formula, source, magnetic order
V2O3 (below the metal-to-semiconductor transition), lab-measured, antiferromagnetic
"NiCr2O4 (Fd-3m, cubic spinel)", lab-measured, ferrimagnetic
HoMn2O5, lab-measured, antiferromagnetic
"PbCrO3 (Pm-3m, cubic perovskite)", lab-measured, antiferromagnetic
"Fe (monolayer, bcc, 1 monolayer epitaxial on W(110))", lab-measured, ferromagnetic
"Er (low-temperature conical structure, ferromagnetic component along c axis)", lab-measured, ferromagnetic
LaTiO3 (perovskite), lab-measured, antiferromagnetic
Fe80B10P10 (amorphous), lab-measured, ferromagnetic
"Tb (P63/mmc, α, hcp, collinear, moments in basal plane; helical antiferromagnet between Curie and Néel temperatures)", lab-measured, ferromagnetic
"Sr0.73CuO2 (infinite-chain, edge-sharing CuO4)", lab-measured, antiferromagnetic
"MnS (β, cubic)", lab-measured, antiferromagnetic
"Fe3Si4O10(OH)2 (powder, minnesotaite, natural mineral, ideal formula, moments in sheet planes)", lab-measured, antiferromagnetic
Eu2IrH5 (Fm-3m), lab-measured, ferromagnetic
Li5OsO6 (C2/m), lab-measured, antiferromagnetic
"MnV2O4 (Fd-3m, spinel)", lab-measured, ferrimagnetic
ScFe6Ge6, lab-measured, antiferromagnetic
"Nd (P63/mmc, dhcp (ABAC))", lab-measured, antiferromagnetic
PtMnSn, lab-measured, ferromagnetic
BaFe12O19 (M-type), lab-measured, ferrimagnetic
Tm3Fe5O12 (amorphous), lab-measured, antiferromagnetic
Sr3Ir2O7 (Ccce), lab-measured, antiferromagnetic
VOCl (at low temperatures), lab-measured, antiferromagnetic
YBa2Cu3O6 (oxygen content near 6.0), lab-measured, antiferromagnetic
DyIr2Si2, lab-measured, antiferromagnetic
"TbZn2 (Imma, KHg2 type)", lab-measured, antiferromagnetic
"Ti0.95Co0.05O2 (P42/mnm, film, rutile)", lab-measured, ferromagnetic
HoMn2O5 (incommensurate below 22.4 K), lab-measured, antiferromagnetic
"TmPt2Al3 (polycrystal, YPt2Al3 type)", lab-measured, ferromagnetic
Ba5Co5ClO13 (10H), lab-measured, antiferromagnetic
"UNi2Al3 (large moment, coexists with superconductivity)", lab-measured, antiferromagnetic
"Fe80P12.5C7.5 (amorphous, splat cooled)", lab-measured, ferromagnetic
UCoGe (coexists with superconductivity), lab-measured, ferromagnetic